Values from experiment

## Pt0.768Rh0.205Au0.027 (293 K)
Experimental results
resistivity: 24 μΩ cm